Measurements on Pb(Zr0.52Ti0.48)O3 (ceramic, perovskite, poled ceramic, along poling axis, constant stress, along c, 298 K) yield a static permittivity of 730.

By experiment, one obtains for Ca0.268Sm0.433Li0.165TiO3 (ceramic, microwave frequency) a static permittivity of 95.5.